formula, source, size of the valence band offset [eV]
"ZnS (film, with CuIn0.7Ga0.3Se2, CuIn0.7Ga0.3Se2's edge is higher)", experimental, 1.2
"Lu2O3 (film, with Si)", experimental, 3
"ZnSe (average value, amorphous and crystalline Ge, with Ge)", experimental, 1.4
"InN (film, InN grown on GaN, c-plane sapphire substrate, with GaN, InN's edge is higher)", experimental, 0.93
"ZnSe ((110) face, no intralayer, with Ge)", experimental, 1.56
"ZnSe (film, (100) face, Se-rich interface, 3 A ZnSe overlayer, with GaAs, GaAs's edge is higher)", experimental, 0.55
"LaAlO3 (film, oxide grown by MBE, with Ge, Ge's edge is higher)", experimental, 2.9
InAs (with Si), experimental, 0.15
"LaAlO3 (film, with Si, Si's edge is higher)", experimental, 3.1
"Si3N4 (amorphous, film, approximate value, with Si, Si's edge is higher)", experimental, 1.5
CuInSe2 (with ZnSe), experimental, 0.5
"ZrO2 (film, oxide grown by PLD, with Ge, Ge's edge is higher)", experimental, 3.36
"Si (unstrained, derived from SiGe alloys assuming core levels as reference, with Ge, Ge's edge is higher)", experimental, 0.78
"AlAs ((100) face, grown by MBE, with GaAs)", experimental, 0.45
"Si (amorphous, film, Si side is hydrogenated a-Si:H (about 5-10 at% H), Ge side is unhydrogenated a-Ge, with Ge, Ge's edge is higher)", experimental, 0.2
"(Al0.14Ga0.86)2O3 (β, ALD Al2O3, type I, with Al2O3, (Al0.14Ga0.86)2O3's edge is higher)", experimental, 0.23
"InP (with In0.53Ga0.47As, In0.53Ga0.47As's edge is higher)", experimental, 0.36
"Ge (n-Ge on p-Si heterojunction, with Si, 298 K)", experimental, 0.22
AlN (with GaN), experimental, 0.57
"InP (with In0.53Ga0.47As, 298 K)", experimental, 0.37
"SiC (4H, 8 degree miscut substrate, with MgO)", experimental, 3.65
"ZrO2 (film, epitaxial yttria-stabilised ZrO2 on Si(001), with Si, Si's edge is higher)", experimental, 3.04
"InN (film, wurtzite, after rough correction for strain-induced piezoelectric fields, with GaN, InN's edge is higher)", experimental, 1.05
"Ga0.7Al0.3As (with GaAs, GaAs's edge is higher)", experimental, 0.13
"GaN (P63mc, wurtzite, type I alignment, uncertainty 0.5 eV, with AlN, GaN's edge is higher)", experimental, 0.9
"GaSe (amorphous Si on cleaved GaSe, with Si)", experimental, 0.74
"Si (amorphous SiO2 film, with SiO2, Si's edge is higher)", experimental, 4.8
"ZnO (film, ZnO grown by plasma-enhanced MBE, with AlN)", experimental, 0.4
"SiO2 (jet vapour deposited SiO2, with GaN, GaN's edge is higher)", experimental, 3.2
"AlAs (average, amorphous or crystalline Ge on AlAs and AlAs on Ge(100), with Ge)", experimental, 0.86
"CdTe (with Ge, Ge's edge is higher)", experimental, 0.85
"ZnSe ((001) face, Se-rich interface, MBE-grown on GaAs, with GaAs)", experimental, 0.58